Values from experiment

As measured, CeO2 (ceramic, not fully dense, bulk density 6.20 g/cm3, 366 K) is found to have a thermal conductivity of 11 W/(m K). Al2Si4O10(OH)2 (pyrophyllite, perpendicular to cleavage plane, average, along c) was studied experimentally, and its thermal conductivity equals 1.1 W/(m K).